Experimental results

| compound | unit cell, experimental |
|---|---|
| U2N2Te (I4/mmm, (Na,Bi)2O2Cl type) | a = 3.963 Å, c = 12.561 Å |
| NaLiYb2F8 | a = 10.352 Å, b = 8.207 Å, c = 6.967 Å |
| Zn2InSe3I (cubic) | a = 5.693 Å |
| TmSe0.45Te0.55 | a = 6.14 Å |
| CsGaSe2 (CsGaSe2-I (high temperature), KFeS2 type) | a = 7.651 Å, b = 12.555 Å, c = 6.179 Å |
| Co(NH3)4(CO3)(NO3)(H2O)0.5 | a = 7.496 Å, b = 22.673 Å, c = 10.513 Å |
| CuSe2 (Pa-3, krutaite) | a = 6.116 Å |
| LaF3 (tysonite, 288 K) | a = 7.186 Å, c = 7.352 Å |
| Ba7Ca2Mn5O20 (R-3m, 21R) | a = 5.821 Å, c = 51.359 Å |
| Bi4Ti3O12 (film, orthorhombic B2cb, layered perovskite (Aurivillius), sol-gel polycrystalline film) | a = 5.439 Å, b = 5.406 Å, c = 32.823 Å |
| Ta2N (L'3) | a = 3.06 Å, c = 4.96 Å |
| Na2BO2(OH) | a = 8.627 Å, b = 3.512 Å, c = 9.863 Å |
| Fe2SiO4 (olivine) | a = 4.819 Å, b = 10.479 Å, c = 6.087 Å |
| BaCu0.2Al3.8 (I4/mmm, CaZn2Al2 type) | a = 4.511 Å, c = 11.357 Å |
| Sr(Ni0.5W0.5)O3 (tetragonal) | a = 7.86 Å, c = 7.91 Å |
| LiMoP2O7 (powder) | a = 4.899 Å, b = 8.391 Å, c = 7.031 Å |
| Mg2Si2O6 (enstatite (orthopyroxene), natural mineral, 0-12 mol% Fe silicate) | a = 18.22 Å, b = 8.81 Å, c = 5.21 Å |
| FeSi (ε, cP8) | a = 4.49 Å |
| CaAl2Si2O8 (anorthite (primitive cell)) | a = 8.177 Å, b = 12.877 Å, c = 14.169 Å |
| Ca2B6O11(H2O)5 (colemanite, monoclinic) | a = 8.743 Å, b = 11.264 Å, c = 6.102 Å |
| HgS (cF8) | a = 5.85 Å |
| Lu2SiO5 (RE2[SiO4]O structure type B, B2/b setting, unique axis c) | a = 14.254 Å, b = 10.241 Å, c = 6.641 Å |
| NaAl2AlSi3O10(OH)2 (paragonite, 2M1 mica, monoclinic) | a = 5.13 Å, b = 8.89 Å, c = 19.32 Å |
| Ba7.99Ga15.91Cu0.009Sn30.08 (I-43m, type-VIII clathrate, 300 K) | a = 11.59 Å |